{"formula": "Cu (Fm-3m, fcc, in tension)", "source": "experimental", "Young's modulus [GPa]": 110}